Measured properties

formula & method & melting point [°C] \\
\hline
EuCl3 (decomposes under 1 atm Ar) & experiment & 623 \\
B4C (whisker) & experiment & 2450 \\
Ti3Cu4 (incongruent, peritectic) & experiment & 935 \\
Ba2Zn3F10 (incongruent) & experiment & 752 \\
Ir (Fm-3m, fcc) & experiment & 2447 \\
Th3Si2 & experiment & 1900 \\
HgIn2Se4 (tetragonal, congruent) & experiment & 880 \\
ReF6 & experiment & 19 \\
TiC & experiment & 3127 \\
Gd2S3 (orthorhombic) & experiment & 1885 \\
Lu2O3 & experiment & 2487 \\
NiF2 (rutile type) & experiment & 1450 \\
W2C (hexagonal, approximate) & experiment & 2800 \\
Cu (99.9 wt% Cu) & experiment & 1085 \\
TiSi2 & experiment & 1520 \\
ZrBe13 & experiment & 1900 \\
TlCdCl3 & experiment & 436 \\
Co0.493Al0.507 (Pm-3m, B2) & experiment & 1620 \\
NaOH & experiment & 321 \\
ReF6 & experiment & 18.7 \\
VCl2 (approximate) & experiment & 1350 \\
B18H22 (normal isomer, not iso-B18H22) & experiment & 178.5 \\
Li (Im-3m, bcc) & experiment & 179 \\
K (triple point) & experiment & 63.5 \\